When Nb3In is measured, the superconducting temperature is 9 K.
Researchers measured Tl2Ba2Ca2Cu3O10 (Tl-2223, onset, near-stoichiometric crystal from Tl-O and Cu-O rich flux) and found that its superconducting temperature is 113 K.
When K2RbC60 (Fm-3m, fcc) is measured, the superconducting temperature is 23 K.
Researchers measured V3.5Ga (Pm-3n, A15) and found that its superconducting temperature is 13.4 K.
When YBa2Cu3O7 (onset, oxygen content nominal) is measured, the superconducting temperature is 93 K.
When Bi2Sr2Ca2Cu3O10 (ceramic, Bi-2223, unirradiated, underdoped, intragrain transition) is measured, the superconducting temperature is 106 K.
Researchers measured PrOs4Sb12 (Im-3, filled skutterudite) and found that its superconducting temperature is 1.85 K.
When Sm2Ce0.67Ba1.33Cu3O9 (I4/mmm, nominal composition, oxygen-annealed) is measured, the superconducting temperature is 30 K.
When YBa2Cu3O6.35 is measured, the superconducting temperature is 25 K.
When HgBa2CaCu2O6 (polycrystal) is measured, the superconducting temperature is 126 K.
Researchers measured AuZn (Pm-3m, CsCl type) and found that its superconducting temperature is 0.4 K.
When Nb3Sn (A15, approximate value) is measured, the superconducting temperature is 18 K.
When La1.8Sr0.2CuO4 (onset, nominal oxygen content) is measured, the superconducting temperature is 42 K.
When YPt2B2C (I4/mmm, LuNi2B2C type) is measured, the superconducting temperature is 10 K.
When Bi2Sr2CuO6 is measured, the superconducting temperature is 11 K.
Researchers measured Tl2Ba2Ca3Cu4O12 (optimal Tc, nominal oxygen content) and found that its superconducting temperature is 119 K.
Researchers measured SrPt4Ge12 (Im-3, filled skutterudite) and found that its superconducting temperature is 5.4 K.
Researchers measured Mo (amorphous, film, evaporated onto cooled substrate) and found that its superconducting temperature is 8.15 K.
When Nb3Al0.8Ga0.2 (Pm-3n, A15) is measured, the superconducting temperature is 19.5 K.
When YNi2B2C (film, approximate, c-axis aligned sputtered and annealed film) is measured, the superconducting temperature is 15 K.
When Na0.35CoO2(H2O)1.3 (hydrated, likely composition) is measured, the superconducting temperature is 4.7 K.
Researchers measured Nb58Rh42 (amorphous, liquid-quenched metallic glass) and found that its superconducting temperature is 4.7 K.
Researchers measured Y0.5Sm0.5SrBaCu3O6.94 (polycrystal, orthorhombic perovskite, oxygen-annealed only) and found that its superconducting temperature is 80.98 K.
When Tl2Ba2Ca2Cu3O10 (Tl-2223, optimum value) is measured, the superconducting temperature is 128 K.